Laboratory data

Task: give the experimental result for Sr3Bi2(SeO3)6(H2O) (P21/m, calculated from X-ray cell).
Answer: density 5.418 g/cm³

Task: give the experimental result for Sn (FCC).
Answer: density 5.765 g/cm³

Task: give the experimental result for LaP (cubic, theoretical density).
Answer: density 5.18 g/cm³

Q: What density has been measured for Cu3(CO3)2(OH)2 (azurite, from specific gravity)?
A: 3.77 g/cm³.

Q: What density has been measured for Hg2GeSe4 (low-temperature tetragonal, calculated from lattice parameters)?
A: 7.231 g/cm³.

Q: What density has been measured for Pb3SeO5 (orthorhombic, X-ray density)?
A: 8.007 g/cm³.

Task: give the experimental result for I2 (orthorhombic, 293 K).
Answer: density 4.93 g/cm³

Q: What density has been measured for LuB4?
A: 7.515 g/cm³.